Measured properties

According to lab measurements, LiGaGeO4 (Fd-3m, spinel, high-pressure high-temperature phase) has a unit cell of a = 8.16 Å.

In the laboratory, MgB2 (hexagonal) shows a unit cell of a = 3.086 Å, c = 3.521 Å.

In the laboratory, Ba4Ca0.9Mn3.1O11.3 (P-6m2, 16H) shows a unit cell of a = 5.801 Å, c = 38.954 Å.

In the laboratory, NaSm3(GeO4)2(OH)2 (E type) shows a unit cell of a = 13.78 Å, b = 12.15 Å, c = 5.28 Å.

In the laboratory, Cu2FeGeS4 (I-42m, stannite, 300 K) shows a unit cell of a = 5.33 Å, c = 10.528 Å.

In the laboratory, La(OH)2Cl (1s monoclinic) shows a unit cell of b = 3.992 Å.

According to lab measurements, Pr0.33NbO3 (orthorhombic perovskite) has a unit cell of a = 3.91 Å, b = 3.92 Å, c = 7.77 Å.

According to lab measurements, Ba0.5U0.5F3 (DO6, small cell, a smaller by sqrt(3)) has a unit cell of a = 4.28 Å, c = 7.48 Å.

In the laboratory, Sr3Fe2F12 (I41, tetragonal) shows a unit cell of a = 20.338 Å, c = 14.668 Å.

In the laboratory, Sr2ErSbO6 (tetragonal) shows a unit cell of a = 8.222 Å, c = 8.204 Å.

According to lab measurements, YOF (β, cubic, metastable, quenched from 1200 C) has a unit cell of a = 5.374 Å.

In the laboratory, Gd2Zr2O7 (Fd-3m, powder, pyrochlore, approximate, 298 K) shows a unit cell of a = 10.53 Å.